## YCo5 (P6/mmm, CaCu5 type)
Experimental results
saturation magnetisation: 1.095 T

## Y1.0Gd1.0Er1.0Fe4.4Al0.1Ga0.5O12 (film, garnet, LPE film on {111} garnet substrate, 298 K)
Experimental results
saturation magnetisation: 0.0106 T

## Fe3O4 (Fd-3m, spinel)
Experimental results
saturation magnetisation: 0.628 T

## Fe16N2 (α'', 4.2 K)
Experimental results
saturation magnetisation: 2.3 T

## Fe (Im-3m, α (bcc))
Experimental results
saturation magnetisation: 2.147 T

## Fe0.780Al0.220
Experimental results
saturation magnetisation: 1.48 T

## GdPd (Cmcm, polycrystal, CrB type, 3.95 K)
Experimental results
saturation magnetisation: 2.02 T

## BaSc0.4Fe11.6O19 (film, M-type hexaferrite, approximate, c-axis oriented PLD film on sapphire)
Experimental results
saturation magnetisation: 0.38 T

## Mn0.5Zn0.5Fe2O4 (ceramic, sintered ferrite core)
Experimental results
saturation magnetisation: 0.25 T

## Fe3O4 (Fd-3m, inverse spinel, saturation)
Experimental results
saturation magnetisation: 0.603 T

## CrO2 (P42/mnm, rutile, 293 K)
Experimental results
saturation magnetisation: 0.615 T

## Co (hcp)
Experimental results
saturation magnetisation: 1.8 T

## Y3Ga1.2Fe3.8O12 (garnet, 293 K)
Experimental results
saturation magnetisation: 0.01 T

## GdN (film, 4.2 K)
Experimental results
saturation magnetisation: 2.3 T

## (MnO)36(ZnO)9(Fe2O3)55 (ceramic, hot isostatically pressed, Bs)
Experimental results
saturation magnetisation: 0.59 T

## EuO (low temperature)
Experimental results
saturation magnetisation: 2.413 T